Q: What linear thermal expansion coefficient has been measured for UN (2000 K)?
A: 9.9 10⁻⁶/K.

Q: What linear thermal expansion coefficient has been measured for Si3N4 (P31c, α, mean over directions, 273 to 1273 K)?
A: 3.6 10⁻⁶/K.

Task: give the experimental result for Ag (mean coefficient up to T, 373 K).
Answer: linear thermal expansion coefficient 18 10⁻⁶/K

Q: What linear thermal expansion coefficient has been measured for CrSi2 (P6222, C40)?
A: 13 10⁻⁶/K.

Q: What linear thermal expansion coefficient has been measured for Y3Al5O12 (Nd-doped laser crystal)?
A: 7.5 10⁻⁶/K.

Task: give the experimental result for BN (ceramic, parallel to pressing direction, 2.08 g/cm3, contains 6% B2O3, 348 to 2273 K).
Answer: linear thermal expansion coefficient 6.2 10⁻⁶/K

Q: What linear thermal expansion coefficient has been measured for Al2O3 (commercial packaging insulator)?
A: 6.8 10⁻⁶/K.

Q: What linear thermal expansion coefficient has been measured for HfC (Fm-3m, B1, mean coefficient)?
A: 7 10⁻⁶/K.

Q: What linear thermal expansion coefficient has been measured for GaSb (300 K)?
A: 6.9 10⁻⁶/K.

Task: give the experimental result for ZnS (polycrystal, hot-pressed, 300 K).
Answer: linear thermal expansion coefficient 6.9 10⁻⁶/K

Q: What linear thermal expansion coefficient has been measured for ZnCr2O4 (spinel, mean value)?
A: 7.1 10⁻⁶/K.

Task: give the experimental result for AlN (P63mc, wurtzite, along c, 293 to 1073 K).
Answer: linear thermal expansion coefficient 4.2 10⁻⁶/K

Task: give the experimental result for Si (800 K).
Answer: linear thermal expansion coefficient 4.2 10⁻⁶/K

Task: give the experimental result for BaTiO3 (ceramic).
Answer: linear thermal expansion coefficient 5.4 10⁻⁶/K

Q: What linear thermal expansion coefficient has been measured for Au3SrGe (P4/nmm, P4/nmm superstructure of CeMg2Si2 type, along c)?
A: -16 10⁻⁶/K.

Task: give the experimental result for K2SO4 (along b, 293 to 673 K).
Answer: linear thermal expansion coefficient 33 10⁻⁶/K

Task: give the experimental result for Be (polycrystal, c.p.h., 1200 K).
Answer: linear thermal expansion coefficient 22 10⁻⁶/K

Q: What linear thermal expansion coefficient has been measured for ZnCr2O4 (spinel)?
A: 8.7 10⁻⁶/K.

Task: give the experimental result for Zr (α, hcp, along a, 298 K).
Answer: linear thermal expansion coefficient 5.2 10⁻⁶/K

Q: What linear thermal expansion coefficient has been measured for AlN (manufacturer's data)?
A: 4.7 10⁻⁶/K.

Task: give the experimental result for Mg2SiO4 (Pnma, forsterite).
Answer: linear thermal expansion coefficient 13 10⁻⁶/K

Q: What linear thermal expansion coefficient has been measured for Sn (β, along c, 300 K)?
A: 31 10⁻⁶/K.

Q: What linear thermal expansion coefficient has been measured for ZrV2O7 (ceramic, 295 to 419 K)?
A: 40 10⁻⁶/K.

Task: give the experimental result for CrOCl (FeOCl type, along c, 78 to 300 K).
Answer: linear thermal expansion coefficient 5 10⁻⁶/K